Reported measurements

Researchers measured Cs3Mo2Br9 (for Mo-Mo) and found that its bond length is 2.78 Å.
Researchers measured Ta6Cl14(H2O)7 (short distance in distorted Ta6 octahedron, for Ta-Ta) and found that its bond length is 2.78 Å.
When Ru2Si3 (Pbcn, orthorhombic Ru2Ge3 type, shortest of several inequivalent distances, for Ru-Ru) is measured, the bond length is 2.882 Å.
Researchers measured BaBe2(BO3)2 (average over the Ba coordination shell, for Ba-O) and found that its bond length is 2.856 Å.
When LaMnO3 (orthorhombic perovskite, longest of three Mn-O distances, Jahn-Teller distorted, for Mn-O) is measured, the bond length is 2.19 Å.
Researchers measured Lu2O3 (Ia-3, Tl2O3 type, for Lu-O) and found that its bond length is 2.21 Å.
Researchers measured NaCl (for Na-Cl, 0 K) and found that its bond length is 2.7982 Å.
When CaMgSi2O6 (C2/c, diopside, Ca-O(2) bond, two equal, for Ca-O) is measured, the bond length is 2.35 Å.
Researchers measured Cs2Re2Br8 (for Re-Re) and found that its bond length is 2.228 Å.
When BaFCl (P4/nmm, PbFCl type, to four Cl, for Ba-Cl) is measured, the bond length is 3.29 Å.
When K2ReBr6 (Fm-3m, J1_1 type, for Re-Br) is measured, the bond length is 2.483 Å.
Researchers measured Mo3Ge (Pm-3n, A15, for Mo-Mo) and found that its bond length is 2.47 Å.
When Ba3(P3O9)2(H2O)6 (P-1, mean over third 9-coordinate Ba site, for Ba-O) is measured, the bond length is 2.87 Å.
Researchers measured UBi (Fm-3m, NaCl type, for U-Bi) and found that its bond length is 3.18 Å.
When LiCr3O8 (Cmcm, Cr(VI)-O tetrahedral, average, for Cr-O) is measured, the bond length is 1.65 Å.
When K1.75Pt(CN)4(H2O)1.5 (one of two inequivalent chain spacings, for Pt-Pt) is measured, the bond length is 2.96 Å.
When ThO2 (Fm-3m, fluorite, for Th-O) is measured, the bond length is 2.41 Å.
When UB4 (three-dimensional B network, for B-B) is measured, the bond length is 1.7 Å.
When NpTe (Fm-3m, NaCl type (B1), for Np-Te) is measured, the bond length is 3.101 Å.
Researchers measured LaMo6S8 (rhombohedral, intracluster d1, longer Mo-Mo bond in Mo6 octahedron, for Mo-Mo) and found that its bond length is 2.707 Å.
Researchers measured NiBr2(H2O)2 (for Ni-O) and found that its bond length is 2 Å.
Researchers measured Br2 (orthorhombic, for Br-Br, 123 K) and found that its bond length is 2.27 Å.
Researchers measured NbOI2 (longer of two Nb-O distances, for Nb-O) and found that its bond length is 2.11 Å.
Researchers measured Cs2CuBr4 (powder, one of several inequivalent bonds, on Cu-X-X-Cu path along b, for Cu-Br, 280 K) and found that its bond length is 2.307 Å.
Researchers measured MnF2 (P42/mnm, rutile, the other two bonds, for Mn-F) and found that its bond length is 2.102 Å.
When NaAlSi3O8 (low albite, mean over T1m tetrahedron, Amelia, for Si-O) is measured, the bond length is 1.608 Å.
When MoO3 (α, orthorhombic, longest of five distinct Mo-O bonds in distorted octahedron, for Mo-O) is measured, the bond length is 2.33 Å.
Researchers measured Fe2SiO4 (gamma, cation-oxygen distance, six-fold site mean, for Fe-O) and found that its bond length is 2.137 Å.
When Mo2.06S3 (P21/m, for Mo-S, 298 K) is measured, the bond length is 2.31 Å.
Researchers measured PaCl5 (shortest, to non-bridging Cl, for Pa-Cl) and found that its bond length is 2.43 Å.
Researchers measured Xe (solid, for Xe-Xe) and found that its bond length is 4.336 Å.
Researchers measured Li6BeZrF12 (F_B site of dodecahedron, for Zr-F) and found that its bond length is 2.05 Å.